{"formula": "CsHSO4 (tetragonal superprotonic, for H)", "source": "measured", "activation energy of ionic conduction [meV]": 300}